According to lab measurements, TlTe (phase above 172 K, hypervalent bond, for Te-Te) has a bond length of 3.01 Å. According to lab measurements, InSb (F-43m, zincblende, for In-Sb) has a bond length of 2.8 Å. According to lab measurements, U2N3 (P-3m1, β, La2O3 type, for U-N) has a bond length of 2.23 Å. In the laboratory, Cs(HSO4)(H2SO4) (mean S-OH, protonated O, H2SO4 tetrahedra, for S-O) shows a bond length of 1.537 Å. In the laboratory, Cs2S6 (S(4)-S(5) bond in S6 chain, for S-S) shows a bond length of 2.12 Å. In the laboratory, BaPt(OH)6(H2O) (P21/m, monoclinic, for Pt-O) shows a bond length of 1.98 Å. According to lab measurements, GaAs (F-43m, zincblende, from lattice constant, for Ga-As) has a bond length of 2.45 Å. According to lab measurements, Mn2P2O7 (shortest in octahedron, for Mn-O) has a bond length of 2.08 Å. In the laboratory, Na3As (hexagonal anti-LaF3 type, for Na-As) shows a bond length of 2.94 Å. In the laboratory, AlP (for Al-P) shows a bond length of 2.35 Å. In the laboratory, K2MnF5(H2O) (shortest bonds of distorted octahedron, for Mn-F) shows a bond length of 1.83 Å. In the laboratory, Na2Pt(CN)4(H2O)3 (Pt-Pt spacing along chain, for Pt-Pt) shows a bond length of 3.71 Å. In the laboratory, Cs2CuBr4 (Pnma, orthorhombic, Br(1) site, for Cu-Br) shows a bond length of 2.394 Å. According to lab measurements, FeO (Fm-3m, NaCl type, nearest cation-cation distance, for Fe-Fe) has a bond length of 3.03 Å. In the laboratory, KCl (for K-Cl) shows a bond length of 3.1 Å. According to lab measurements, Eu4B4O11F2 (C2/c, average within BO3 groups, for B-O) has a bond length of 1.379 Å. According to lab measurements, PCl5 (in tetrahedral PCl4+ cation, for P-Cl) has a bond length of 1.98 Å. According to lab measurements, BaS (for Ba-S) has a bond length of 3.2 Å. In the laboratory, Ni40Nb60 (amorphous, for Ni-Nb) shows a bond length of 2.66 Å. According to lab measurements, H2O (P63/mmc, ice Ih, for O-O) has a bond length of 2.75 Å. According to lab measurements, Yb (Fm-3m, fcc, for Yb-Yb) has a bond length of 3.86 Å. In the laboratory, KAuF4 (KBrF4 type, for Au-F) shows a bond length of 1.95 Å. According to lab measurements, WO3 (Pc, α, monoclinic, W-O distance in a-b plane, for W-O, 133 K) has a bond length of 1.85 Å. According to lab measurements, Co2SiO4 (mean Si-O distance in the silicate tetrahedra, for Si-O) has a bond length of 1.641 Å.